Values from experiment

Researchers measured UPt3 (lower of two superconducting transitions, within superconducting state) and found that its superconducting temperature is 0.51 K.

Researchers measured Li3CsC60 (approximate value) and found that its superconducting temperature is 10 K.

When Li3CsC60 (80% superconducting fraction) is measured, the superconducting temperature is 10.5 K.

When V3Ge (Pm-3n, film, A15, highest reported, composition may deviate from 3:1) is measured, the superconducting temperature is 11.2 K.

Researchers measured Tl0.7Pb0.3Sr1.8La0.2Ca0.8Y0.2Cu2O7 (P4/mmm, polycrystal, 1212, nominal composition, optimal doping) and found that its superconducting temperature is 103 K.

Researchers measured HfV2 (Fd-3m, C15, MgCu2 type Laves) and found that its superconducting temperature is 9.4 K.

When NpPd5Al2 (tetragonal) is measured, the superconducting temperature is 5 K.

Researchers measured C0.66Th0.13Y0.21 (Pu2C3 type) and found that its superconducting temperature is 17 K.

When Zr0.65Pd0.35 (amorphous) is measured, the superconducting temperature is 3.5 K.

When YBa2Cu3O6.9 is measured, the superconducting temperature is 95 K.

When Y0.9Ca0.1Ba2Cu3O6.87 (ceramic, orthorhombic) is measured, the superconducting temperature is 83 K.

When Tl2CaBa2Cu2O8 (ceramic, 2122) is measured, the superconducting temperature is 105 K.

When AsPd2 (C22, high-temperature phase) is measured, the superconducting temperature is 1.7 K.

Researchers measured Ba(Fe0.92Co0.08)2As2 (annealed) and found that its superconducting temperature is 25 K.

When URu2Si2 (midpoint of transition) is measured, the superconducting temperature is 1.28 K.

When BaPb0.75Bi0.25O3 is measured, the superconducting temperature is 11.7 K.

When La1.85Ba0.15CuO4 (hole-doped) is measured, the superconducting temperature is 30 K.

When NbSe2 (film, 2H, CVD-grown, 10 layers thick) is measured, the superconducting temperature is 4.56 K.

Researchers measured MgB2 (film, laser-ablated film on sapphire, transition width 1 K) and found that its superconducting temperature is 32 K.

Researchers measured YBa3Cu4O9 (maximum Tc, oxygen content 9-δ) and found that its superconducting temperature is 88 K.

When Ta (bcc) is measured, the superconducting temperature is 4.3 K.

Researchers measured Tl2Ba2Ca2Cu3O10 (ceramic, 2223, tetragonal, diamagnetic onset; annealed 80 h at 750 C in sealed evacuated quartz; nominal Tl1.7Ba2Ca2.3Cu3Oz) and found that its superconducting temperature is 127 K.

When Ir2Ga9 (Pc, distorted Co2Al9 type) is measured, the superconducting temperature is 2.2 K.

When Na0.2Ba5.6Si46 (powder, Si46 clathrate) is measured, the superconducting temperature is 3.5 K.

Researchers measured HgBa2Ca2Cu3O8 (oxygen excess delta) and found that its superconducting temperature is 138 K.

Researchers measured CoSi2 and found that its superconducting temperature is 1.22 K.

When NbN is measured, the superconducting temperature is 16.6 K.

When LaRh3B2 (hP6 (CaCu5 type)) is measured, the superconducting temperature is 2.82 K.

Researchers measured YBa2Cu3O6.9 (ceramic, onset, oxygen content estimated, minor secondary phases) and found that its superconducting temperature is 90.7 K.

When Nb25Mo15Re35Ru15Rh10 (I-43m, alpha-Mn type) is measured, the superconducting temperature is 5.1 K.

Researchers measured Nb3Sn and found that its superconducting temperature is 18.9 K.

When ZrN (cubic) is measured, the superconducting temperature is 8.9 K.